Measured properties

compound, source, static permittivity
"La1.2Y0.8O3 (film, hexagonal)", measured, 26
"Pb0.85Sr0.15(Zr0.53Ti0.47)O3 (ceramic, eps33 at constant stress, poled ceramic, 298 K)", measured, 1260
C (diamond), measured, 5.8
"NdGaO3 (orthorhombic, approximate)", measured, 25
"SrTiO3 (ceramic, at 2 GHz)", measured, 270
"Sm0.5Na0.5TiO3 (ceramic, at 10 GHz)", measured, 80
"Hf0.19Al0.81O1.595 (amorphous, film, ALD film, 81% Al of cations, approximate value)", measured, 10
"Ba3.75Nd9.5Ti18O54 (ceramic, microwave frequency)", measured, 86
"La3Ga5.5Nb0.5O14 (langasite type, in the basal plane)", measured, 20
"Sr4NaLiNb10O30 (at 1 kHz, single-domain, along c, 298 K)", measured, 3000
"Ba0.4Sr0.6La4Ti4O15 (ceramic, at microwave frequencies)", measured, 45
InSb (neither constant stress nor constant strain), measured, 17
"Ba2Ti9O20 (ceramic, at 4.5 GHz)", measured, 36
"CdS (for longitudinal acoustic mode, 300 K)", measured, 9.5
"MgAl2O4 (Fd-3m, ceramic, spinel, at microwave frequencies, transparent, spark plasma sintered at 1325 C)", measured, 8.4
Bi12GeO20 (constant strain (clamped)), measured, 38
"BaTi0.5Ga0.25Nb0.25O3 (ceramic, microwave frequency)", measured, 86
Pb5(PO4)3Cl (pyromorphite), measured, 39
"KGaGe3O8 (P21/c, ceramic, P2_1/a, at ~13 GHz, 97% dense, 0.3 wt% H3BO3 sintering aid)", measured, 5.5
"SiO2 (quartz, along a)", measured, 4.6
"SiO2 (amorphous, silica glass fibre, 99.9% pure)", measured, 3.8
"RbHSO4 (along c, 298 K)", measured, 10
"Ba3.5PbNd9Ti18O54 (ceramic, near 3 GHz)", measured, 91
"(Na0.52K0.45)Li0.04Ta0.2Nb0.8O3 (ceramic, poled ceramic, near orthorhombic-tetragonal transition, 298 K)", measured, 750
"MgO (ceramic, 300 K)", measured, 8.9
"Fe2O3 (R-3c, hematite, mineral sample, probably at 100 kHz or above)", measured, 25
"Ag3AsS3 (proustite, constant stress (unclamped), along c)", measured, 20
CuSO4(H2O)5, measured, 6.6
Mn(NH4)2(SO4)2(H2O)6 (along c), measured, 4.6
"PbCO3 (cerussite, at about 100 MHz, along b)", measured, 23
"SmTiNb0.5Ta0.5O6 (ceramic, at microwave frequency)", measured, 39
"PbSe (1e+17 carriers per cm³, bulk crystal, n-type, 300 K)", measured, 203